The conduction band of SbSI lies 1.84 eV above its valence band. With a band gap of 0.5 eV, Ca₅Al₂Sb₆ is a semiconductor.